{"formula": "Ni0.842Mn0.148Sn0.01 (for Mn)", "source": "experimental", "activation energy of diffusion [kcal/mol]": 54}
{"formula": "Al (Fm-3m, fcc, for Al)", "source": "experimental", "activation energy of diffusion [kcal/mol]": 34}
{"formula": "Cr0.1975Fe0.8025 (polycrystal, α, paramagnetic, for Fe, 963 to 1098 K)", "source": "experimental", "activation energy of diffusion [kcal/mol]": 50}
{"formula": "Fe0.9131Si0.0869 (for Si)", "source": "experimental", "activation energy of diffusion [kcal/mol]": 51}
{"formula": "Co0.995O (constant composition, for Co)", "source": "experimental", "activation energy of diffusion [kcal/mol]": 32}
{"formula": "MgO (interdiffusion, MgO with 0-15% NiO, for Ni)", "source": "experimental", "activation energy of diffusion [kcal/mol]": 48}
{"formula": "Ti (polycrystal, β, for U, 1188 to 1298 K)", "source": "experimental", "activation energy of diffusion [kcal/mol]": 33}
{"formula": "Ti (polycrystal, β, second of two listed Arrhenius terms, for V, 1173 to 1818 K)", "source": "experimental", "activation energy of diffusion [kcal/mol]": 57}
{"formula": "Cu (Cu alloy with 0-18 at% Zn, for Zn)", "source": "experimental", "activation energy of diffusion [kcal/mol]": 41}
{"formula": "MgO (for Fe, 1323 to 1993 K)", "source": "experimental", "activation energy of diffusion [kcal/mol]": 42}
{"formula": "Ca0.16Zr0.84O1.84 (for Ca)", "source": "experimental", "activation energy of diffusion [kcal/mol]": 109}
{"formula": "Cu (trace Ni, for Ni)", "source": "experimental", "activation energy of diffusion [kcal/mol]": 55}
{"formula": "Ti0.907Cr0.093 (Im-3m, bcc, 10 wt% Cr, for Cr, 1199 to 1450 K)", "source": "experimental", "activation energy of diffusion [kcal/mol]": 40}
{"formula": "Bi2Te3 (for Sn, 533 to 773 K)", "source": "experimental", "activation energy of diffusion [kcal/mol]": 12}
{"formula": "Zr (Im-3m, polycrystal, β, for U, 1173 to 1338 K)", "source": "experimental", "activation energy of diffusion [kcal/mol]": 30}
{"formula": "Si (for He, 1443 to 1480 K)", "source": "experimental", "activation energy of diffusion [kcal/mol]": 29}